Measurements on Al2O3 (R-3c, ceramic, corundum, sintered, 273.15 to 1773.15 K) yield a linear thermal expansion coefficient of 8.77 10⁻⁶/K.
By experiment, one obtains for Pu (Fddd, polycrystal, γ, mean over phase range) a linear thermal expansion coefficient of 33.3 10⁻⁶/K.